According to lab measurements, CeCo2Ge2 (I4/mmm, CeAl2Ga2 type) has a unit cell of a = 4.071 Å, c = 10.17 Å.